TbMnO3 (GdFeO3 type, approximate, onset of incommensurate sinusoidal order) | experimental | Néel temperature 42 K
RbNiCl3 | experimental | Néel temperature 11 K
CoBr2(H2O)6 | experimental | Néel temperature 2.9 K
PrB6 (cubic) | experimental | Néel temperature 6.9 K
CeTiO3 (perovskite) | experimental | Néel temperature 116 K
CrAs (Pnma, MnP type, first-order transition, double helical order) | experimental | Néel temperature 250 K
TbNiSn | experimental | Néel temperature 20 K
La2CuO4 (Cmce, orthorhombic) | experimental | Néel temperature 300 K
FeO (face-centred cubic) | experimental | Néel temperature 198 K
LaMnO3 | experimental | Néel temperature 120 K
GeV4S8 | experimental | Néel temperature 18 K
LaFeO3 (Pnma, orthorhombic perovskite) | experimental | Néel temperature 738 K
Fe2O3 (Ia-3, β, bixbyite) | experimental | Néel temperature 100 K
Sr2IrO4 (canted antiferromagnet with weak ferromagnetism, approximate) | experimental | Néel temperature 240 K
FePO4 (Pnma, η (heterosite)) | experimental | Néel temperature 114 K
ErRh4B4 (body-centred tetragonal, approximate) | experimental | Néel temperature 0.65 K